When Ge (donor, 1s(A1) ground state, for As) is measured, the defect level below the conduction band is 14.18 meV. Researchers measured Ge (substitutional double donor, singly ionised state D+ (+/++), for Te) and found that its defect level below the conduction band is 330 meV. When Si (donor, ground state, for P) is measured, the defect level below the conduction band is 45.53 meV. When SiC (cubic, donor, Al-doped sample, for N) is measured, the defect level below the conduction band is 53 meV. When Cd0.85Mn0.15Te (film, donor, approximate value and composition, for In) is measured, the defect level below the conduction band is 130 meV. Researchers measured CdS (donor, cation site, for Al) and found that its defect level below the conduction band is 33 meV. Researchers measured GaAs (charge transition -/0, n-type, isolated or complexed vacancy, for As vacancy) and found that its defect level below the conduction band is 30 meV. Researchers measured Si (donor, neutral, substitutional, 1s(A1) ground state, for Sb, 10 K) and found that its defect level below the conduction band is 42.77 meV. When SiC (P63mc, 6H, donor, hexagonal site, for N) is measured, the defect level below the conduction band is 80 meV. When Ga0.71In0.29P (donor, for S) is measured, the defect level below the conduction band is 136 meV. When Si (interstitial singly ionized Mg+, double donor, approximate ionisation limit, for Mg) is measured, the defect level below the conduction band is 256 meV. Researchers measured Si (E centre, for phosphorus-vacancy pair) and found that its defect level below the conduction band is 440 meV.